Experimental results

Q: What bulk modulus has been measured for LiBr (Fm-3m, NaCl structure, adiabatic, 298 K)?
A: 23.8 GPa.

Task: give the experimental result for Al2O3 (ceramic, spark plasma sintered, about 99% dense).
Answer: bulk modulus 237 GPa